composition & method & elastic constant C55 [GPa] \\
\hline
SbSI (paraelectric phase I, listed as constant-D stiffness, paraelectric phase, 295 K) & experiment & 9.2 \\
ZnS (hexagonal, 298 K) & experiment & 28.64 \\
Tl (hexagonal, 300 K) & experiment & 7.26 \\
NH4LiSO4 (II, 295.15 K) & experiment & 9.9 \\